Laboratory data

Tm2O3 (Ia-3, D5_3 (bixbyite type)) by measurement -> unit cell a = 10.54 Å
VC (Fm-3m, NaCl type) by measurement -> unit cell a = 4.14 Å
ErFeO3 (powder, orthorhombic perovskite, Pbnm setting) by measurement -> unit cell a = 5.26 Å, b = 5.59 Å, c = 7.61 Å
Na2GeS3 (monoclinic) by measurement -> unit cell a = 6.95 Å
LiLuF4 (I41/a, scheelite) by measurement -> unit cell a = 5.13 Å, c = 10.53 Å
CaCu2Si2 (I4/mmm, ThCr2Si2 type) by measurement -> unit cell a = 4.04 Å, c = 10 Å
SiC (β, cF8) by measurement -> unit cell a = 4.37 Å
Sm6CoGe2S14 (hexagonal) by measurement -> unit cell a = 9.97 Å
Ni7S6 (godlevskite) by measurement -> unit cell b = 11.26 Å, c = 9.46 Å
TmPt2 (Fd-3m, MgCu2 type (C15)) by measurement -> unit cell a = 7.56 Å
GdVO4 by measurement -> unit cell a = 7.21 Å, b = 7.21 Å, c = 6.35 Å
PrCo4B (P6/mmm, CeCo4B type, 298 K) by measurement -> unit cell c = 6.89 Å